Values from experiment

| composition | Néel temperature [°C], experimental |
|---|---|
| FeOOH (goethite (α), well-crystalline samples) | 120 |
| Fe2O3 (R-3c, hematite (α), approximate) | 690 |
| Tm (hcp) | -215 |
| Fe2O3 (haematite, weak ferromagnet, listed as Curie temperature) | 675 |
| Mn0.80Pd1.20 (P4/mmm, CuAuI type) | 340 |
| BiFeO3 (R3c, rhombohedrally distorted perovskite, approximate, G-type) | 370 |
| FeOOH (goethite (α), approximate) | 120 |
| BiFeO3 (rhombohedral perovskite) | 370 |
| FeO(OH) (goethite, approximate, listed as Curie temperature) | 125 |
| Fe2O3 (hematite, canted antiferromagnet) | 675 |
| Co2SiO4 | -224 |
| Fe2TiO4 (ulvöspinel) | -153 |
| MnAl (ε, hcp, near-stoichiometric composition) | -183 |
| Fe2TiO4 (ulvöspinel, approximate) | -150 |
| FeBO3 | 75.9 |
| Fe2O3 (hematite (α), canted antiferromagnet above the Morin transition) | 675 |
| Fe(OH)3 (bernalite) | 154 |
| Tb (helimagnetic ordering) | -43 |
| BiFeO3 | 370 |
| Cr2O3 (R-3c, D5_1 (corundum type)) | 40 |
| FeOOH (goethite (α), approximate) | 110 |
| FeOOH (γ (lepidocrocite)) | -196 |
| MnPd (P4/mmm, CuAuI type) | 540 |
| V2O3 (ceramic, coincides with semiconductor-metal transformation) | -100 |